E_g(SrSi₂O₂N₂) = 5.88 eV.

Rh₂Sr has no band gap: it is a metal.